Laboratory data

KCl (free vacancy, enthalpy, for K) by measurement -> vacancy migration energy 0.72 eV
Si (n-type, negatively charged vacancy, for Si) by measurement -> vacancy migration energy 0.18 eV